Values from experiment

Si (high-purity, 300 K) by measurement -> thermal conductivity 1.5 W/(cm K)
SiC (P63mc, 6H, N-doped, 8e15 cm-3 nitrogen, in the basal plane, 300 K) by measurement -> thermal conductivity 3.6 W/(cm K)
Al2O3 (ceramic, 373 K) by measurement -> thermal conductivity 0.26 W/(cm K)
LiAlSi4O10 (petalite, specimen details and porosity not reported, 357.8 K) by measurement -> thermal conductivity 0.027 W/(cm K)
W (aged filament, 1200 K) by measurement -> thermal conductivity 1.2 W/(cm K)
C (Fd-3m, diamond, type I, maximum against temperature, 83 K) by measurement -> thermal conductivity 24 W/(cm K)
Hg (rhombohedral, along c) by measurement -> thermal conductivity 0.4 W/(cm K)
Ge (lattice part, 300 K) by measurement -> thermal conductivity 0.61 W/(cm K)
C (Fd-3m, diamond, type I, 200 K) by measurement -> thermal conductivity 14 W/(cm K)
Ge (Fd-3m, diamond, 300 K) by measurement -> thermal conductivity 0.64 W/(cm K)
Y3Al5O12 (Ia-3d, garnet, lightly Cr4+-doped) by measurement -> thermal conductivity 0.13 W/(cm K)
W (1100 K) by measurement -> thermal conductivity 1.2 W/(cm K)
Au (at least 99.9% pure, 800 K) by measurement -> thermal conductivity 2.9 W/(cm K)
Si (film, polycrystalline, P-doped n-type, resistivity 1 mohm cm, 300 K) by measurement -> thermal conductivity 0.3 W/(cm K)
Pt (291 K) by measurement -> thermal conductivity 0.77 W/(cm K)
Sc (273 K) by measurement -> thermal conductivity 0.16 W/(cm K)
SiC (P63mc, 6H, doped substrate, about 5e18 cm-3) by measurement -> thermal conductivity 3 W/(cm K)